Measured properties

Task: give the experimental result for V (for Ta, 1373 to 2073 K).
Answer: activation energy of diffusion 72 kcal/mol

Q: What activation energy of diffusion has been measured for Ag0.9825Cu0.0175 (for Ag, 1023 to 1123 K)?
A: 45 kcal/mol.

Q: What activation energy of diffusion has been measured for ZrC0.97 (for Zr, 2500 to 3100 K)?
A: 172 kcal/mol.

Q: What activation energy of diffusion has been measured for Fe0.999994Bi0.000006 (for Fe, 1023 to 1163 K)?
A: 66 kcal/mol.

Q: What activation energy of diffusion has been measured for Fe (α and δ, 750-900 C and 1400-1450 C combined, for S, 1023 to 1723 K)?
A: 48 kcal/mol.

Task: give the experimental result for Sb (for Sb, in the basal plane, 753 to 873 K).
Answer: activation energy of diffusion 44 kcal/mol

Task: give the experimental result for Fe (polycrystal, α, ferromagnetic, for Mn, 973 to 1033 K).
Answer: activation energy of diffusion 56 kcal/mol

Q: What activation energy of diffusion has been measured for Ti (β, chemical diffusion, dilute solute, for C, 1223 to 1423 K)?
A: 48 kcal/mol.

Q: What activation energy of diffusion has been measured for Y (polycrystal, α, for Ag, 1178 to 1453 K)?
A: 18 kcal/mol.

Task: give the experimental result for Cu0.804Ni0.093Zn0.103 (polycrystal, for Zn, 1023 to 1278 K).
Answer: activation energy of diffusion 47 kcal/mol

Q: What activation energy of diffusion has been measured for Fe (for C, 1073 to 1373 K)?
A: 29 kcal/mol.

Q: What activation energy of diffusion has been measured for In (for Tl, 322 to 430 K)?
A: 16 kcal/mol.